formula	density (experimental) [g/cm³]
Fe2O3 (trigonal, 298 K)	5.2
BaMgAl10O17 (powder, Eu-doped phosphor, true density)	3.8
Ba(Nd0.5Pa0.5)O3 (perovskite-type)	7.2
Na3Sc2(PO4)3 (monoclinic)	2.8
AlPd (R-3, rhombohedral, X-ray density, 298 K)	7.8
Ni5.45GeTe2 (tetragonal)	8.3
Al2S3 (P63mc, hexagonal)	2.4
Tl	12
Ag3Hg2 (paraschachnerite)	13
FeAs	7.9
Ca3Ge2O7	3.6
ZnTe (F-43m, zincblende, 300 K)	5.5
ZnFe2(SO4)4(H2O)14 (P-1, lishizhenite, from unit cell)	2.2
CaB3O3(OH)5(H2O)4 (inyoite)	1.9
Pd0.472Cu0.528	10
NaCrSi2O6 (kosmochlor, given as specific gravity)	3.6
KCr(SO4)2(H2O)12 (Pa-3)	1.8
Al2O3 (whisker, given as specific gravity)	3.9
CsCdHoTe3 (orthorhombic, X-ray density)	6
Al2SiO5 (sillimanite, mineral, given as specific gravity)	3.2
Tl2Ba2CaCu2O8 (I4/mmm)	7.5
Ca5(SiO4)2F2 (P21/c, reinhardbraunsite (humite group), P2_1/b, synthetic F end member)	2.9
TiO2 (rutile)	4.2
Fe4Be3(SiO4)3S (danalite, calculated from X-ray cell)	3.4
Ca2Zn(AsO4)2(H2O)2 (P21/c, zincroselite)	3.8
Pu2Co17 (P63/mmc, Th2Ni17 type)	10
MgF2 (sellaite)	3.2
BaMn2Fe16O27 (P63/mmc, W-type hexaferrite, X-ray density)	5.3
Na2CaAl4Si6O20(H2O)7 (I-42d, gonnardite, calculated from X-ray cell)	2.3
K2CO3 (P21/c, monoclinic)	2.4
B (α, rhombohedral)	2.5
Ba(Mn0.33Ta0.67)O3 (perovskite-type)	7.7